Reported measurements

Q: What refractive index has been measured for Mg3Nd2(NO3)12(H2O)24 (at 589 nm, hexagonal, along c)?
A: 1.5192.

Q: What refractive index has been measured for (NH4NO3)2(NH4)2SO4 (middle principal value)?
A: 1.528.

Q: What refractive index has been measured for LiTaO3 (at 3390 nm, along c)?
A: 2.065.

Task: give the experimental result for Sr2SiO4 (at 589 nm, monoclinic, middle principal value).
Answer: refractive index 1.732

Task: give the experimental result for Sn (at 527 nm).
Answer: refractive index 1.04

Q: What refractive index has been measured for Cr2O3 (film, at 488 nm)?
A: 2.312.

Q: What refractive index has been measured for TiO2 (I41/amd, at 589 nm, anatase, in the basal plane)?
A: 2.5354.

Q: What refractive index has been measured for Bi4Ge3O12?
A: 2.1.

Task: give the experimental result for GaP (at 344 nm, 300 K).
Answer: refractive index 5.192

Q: What refractive index has been measured for AgGaS2 (I-42d, at 10000 nm, along c)?
A: 2.3012.

Task: give the experimental result for ZnSiF6(H2O)6 (at 656 nm, along c).
Answer: refractive index 1.3938

Task: give the experimental result for Cu3(AsO4)2 (at 589 nm, lammerite).
Answer: refractive index 1.9